Experimental results

## Ag2In2GeS6 (monoclinic, calculated from X-ray cell)
Experimental results
density: 4.6604 g/cm³

## Li2Mo3O10(H2O)5.7
Experimental results
density: 2.56 g/cm³

## Li3PO4 (Pmn21, lithiophosphate)
Experimental results
density: 2.478 g/cm³

## AlN (hexagonal, whisker)
Experimental results
density: 3.3 g/cm³

## Ni (fcc, 293 K)
Experimental results
density: 8.9 g/cm³

## NaBr
Experimental results
density: 3.211 g/cm³

## CaMgSi2O6 (diopside, from specific gravity)
Experimental results
density: 3.3 g/cm³

## Hg (R-3m, rhombohedral A10, 234 K)
Experimental results
density: 14.193 g/cm³

## As2Se3 (amorphous)
Experimental results
density: 4.63 g/cm³

## TcTe2 (monoclinic, calculated from lattice constants)
Experimental results
density: 7.89 g/cm³

## PuAs (Fm-3m, NaCl type)
Experimental results
density: 10.39 g/cm³

## CaMg4(AsO3)2F4 (nanlingite, calculated from X-ray cell)
Experimental results
density: 3.91 g/cm³

## ZnS (Ag-activated)
Experimental results
density: 4.1 g/cm³

## Xe (Fm-3m, fcc, 4 K)
Experimental results
density: 3.784 g/cm³

## K4MnCl6 (R-3c, K4CdCl6 type, 293 K)
Experimental results
density: 2.315 g/cm³

## Mg2SiO4 (Imma, β, wadsleyite, calculated from X-ray cell)
Experimental results
density: 3.477 g/cm³